Measured properties

- Sb2Se3 (orthorhombic): unit cell (experimental) a = 11.62 Å, b = 11.77 Å, c = 3.96 Å
- Ti5Cr7Fe17 (I-43m, chi, alpha-Mn type): unit cell (experimental) a = 8.904 Å
- AmNbTiO6 (CaTa2O6 type, orthorhombic): unit cell (experimental) a = 5.34 Å, b = 11 Å, c = 7.53 Å
- PrGd(WO4)3: unit cell (experimental) a = 7.76 Å, c = 21.56 Å
- Ni2Mn1.372Fe0.02In0.608 (powder, 2M martensite, basic 2M cell of layered 10M and 14M martensite, 298 K): unit cell (experimental) a = 4.377 Å, b = 5.654 Å, c = 4.377 Å
- Cu5ErSe4 (hexagonal, Cu5RTe4 type): unit cell (experimental) a = 11.87 Å, c = 6.6 Å
- Fe2Al4O2(SiO4)2(OH)4 (chloritoid 2M2): unit cell (experimental) a = 9.482 Å, b = 5.485 Å, c = 18.18 Å
- DyPdSn (TiNiSi type): unit cell (experimental) a = 7.157 Å, b = 4.589 Å, c = 7.897 Å
- Pt20Pu31 (I4/mcm): unit cell (experimental) a = 11.302 Å, c = 37.388 Å
- Ca2Y2Al4(SiO4)4O2(OH)2 (pilawite-(Y), natural mineral): unit cell (experimental) a = 8.558 Å, b = 7.26 Å, c = 11.182 Å
- FeSb2 (marcasite type): unit cell (experimental) b = 5.831 Å
- TeFe2O6 (P42/mnm, trirutile): unit cell (experimental) a = 4.601 Å, c = 9.087 Å
- Pb3Bi2S6 (orthorhombic): unit cell (experimental) a = 4.116 Å, b = 13.571 Å, c = 20.679 Å
- CeAg1.12Si0.88 (I41md, LaPtSi type): unit cell (experimental) a = 4.235 Å, c = 14.712 Å
- BaSi2 (orthorhombic, BaSi2 type, 300 K): unit cell (experimental) a = 8.942 Å, b = 6.733 Å, c = 11.555 Å
- In4SnS4 (cubic): unit cell (experimental) a = 12.348 Å
- K2Al2Ti6O16 (I4/m, hollandite type, high-pressure phase): unit cell (experimental) a = 10.04 Å, c = 2.94 Å
- Zr4Fe2N (Fd-3m, eta (filled Ti2Ni type)): unit cell (experimental) a = 12.2 Å
- BaSO4 (barite): unit cell (experimental) a = 8.88 Å, b = 5.45 Å, c = 7.15 Å
- Pb9Sb8S21 (semseyite): unit cell (experimental) a = 13.64 Å
- Pr6Ge2.5S14 (hexagonal): unit cell (experimental) a = 10.1 Å
- Sm3Fe5O12 (Ia-3d, garnet): unit cell (experimental) a = 12.54 Å
- CaRhO3 (post-perovskite (CaIrO3 type)): unit cell (experimental) a = 3.101 Å, b = 9.856 Å, c = 7.264 Å
- Yb(OH)3: unit cell (experimental) a = 6.2 Å, c = 3.47 Å
- ZrH2 (tetragonal, body-centred tetragonal cell, 298 K): unit cell (experimental) a = 3.519 Å
- Al4Fe (body-centred tetragonal AlmFe, metastable phase, m = 4 to 4.4): unit cell (experimental) a = 8.84 Å, c = 21.6 Å
- H2O (Fd-3m, ice Ic, 78 K): unit cell (experimental) a = 6.358 Å
- Nb2SnC (211 MAX phase): unit cell (experimental) a = 3.24 Å, c = 13.8 Å
- GeNi2Zn3 (Fd-3m, Ni2SiZn3 type): unit cell (experimental) a = 10.881 Å
- Ca6Al5Si2O16Cl3 (I-43d, wadalite): unit cell (experimental) a = 12.001 Å
- Sr(Cd0.5Re0.5)O3 (orthorhombic): unit cell (experimental) a = 5.73 Å, b = 8.16 Å, c = 5.81 Å
- Ba3(B3O6)2 (R3c, β): unit cell (experimental) c = 12.729 Å